Measured properties

composition, source, unit cell
"PtTi3 (Pm-3n, A15)", measured, a = 5.024 Å